TlCl (298 K) was studied experimentally, and its formation enthalpy equals -205 kJ/mol.
GdI3 (298.15 K) was studied experimentally, and its formation enthalpy equals -594 kJ/mol.
As measured, V2O5 (298 K) is found to have a formation enthalpy of -1560 kJ/mol.
As measured, PrO2 (298 K) is found to have a formation enthalpy of -963 kJ/mol.